Experimental results

- YTiO3 (perovskite): Curie temperature (lab-measured) 29 K
- Au80V19Fe1: Curie temperature (lab-measured) 43 K
- Nd0.85Sr0.15MnO3: Curie temperature (lab-measured) 120 K
- La0.75Na0.25MnO3 (polycrystal, rhombohedral, at 1 kOe): Curie temperature (lab-measured) 324 K
- La0.7Sr0.3MnO3 (perovskite, approximate value): Curie temperature (lab-measured) 370 K
- Ni74Ga25Fe1: Curie temperature (lab-measured) 85 K
- Co (approximate, rounded value): Curie temperature (lab-measured) 1400 K
- Ca2CrReO6: Curie temperature (lab-measured) 360 K
- Li0.45Mn0.35Fe2.2O4 (ceramic): Curie temperature (lab-measured) 807 K
- YCo10V2 (I4/mmm, ThMn12 type): Curie temperature (lab-measured) 458 K
- Gd (bulk): Curie temperature (lab-measured) 292 K
- NdFe10Mo2 (I4/mmm, ThMn12 type): Curie temperature (lab-measured) 400 K
- HoCu4Ag (F-43m, polycrystal, AuBe5 type): Curie temperature (lab-measured) 22 K
- SmCo9Si2: Curie temperature (lab-measured) 473 K
- Pr0.5Sr0.5Mn0.75Fe0.25O3 (Imma, polycrystal, orthorhombic perovskite, in 500 Oe field): Curie temperature (lab-measured) 209 K
- CdFeSnS4 (Fd-3m, spinel): Curie temperature (lab-measured) 145 K
- MnSi (P213, B20, transition to long-pitch helical order, zero field): Curie temperature (lab-measured) 29.5 K
- Nd(Co0.78Fe0.22)9Si2 (I41/amd, polycrystal, BaCd11-derived tetragonal): Curie temperature (lab-measured) 556 K
- Gd2Fe16CoN2.9 (R-3m, powder, Th2Zn17 type): Curie temperature (lab-measured) 823 K
- NdRu4As12 (filled skutterudite): Curie temperature (lab-measured) 2.3 K
- MnFe2O4 (spinel, bulk): Curie temperature (lab-measured) 573 K
- HoGa (powder, orthorhombic): Curie temperature (lab-measured) 66 K
- Gd2PtSi3 (AlB2-derived hexagonal): Curie temperature (lab-measured) 24 K
- Dy (bulk, transition from helical antiferromagnet to ferromagnet): Curie temperature (lab-measured) 85 K
- Gd3Co1.5Fe2Ge1.5O12: Curie temperature (lab-measured) 221 K
- Mg0.25Mn1.75Ge0.125Sn0.875O4 (Fd-3m, spinel, mean Mn valence 2.13): Curie temperature (lab-measured) 49 K
- EuS (cubic): Curie temperature (lab-measured) 16.5 K
- Ni45.1Co6.2Mn37.2Sn11.5 (polycrystal, martensite, martensite phase, some residual austenite): Curie temperature (lab-measured) 147 K
- Fe3O4 (magnetite, spinel): Curie temperature (lab-measured) 860 K
- DyAl2 (Fd-3m, polycrystal, MgCu2 type, arc-melted): Curie temperature (lab-measured) 61 K
- HgCr2Se4 (Fd-3m, spinel): Curie temperature (lab-measured) 105.5 K
- Sn0.95Fe0.05O2 (film, dilute doped film, impurity phases not excluded): Curie temperature (lab-measured) 610 K